| composition | static permittivity, experimental |
|---|---|
| Sr0.67Ba0.33Nb2O6 (at 1 kHz, 298 K) | 1800 |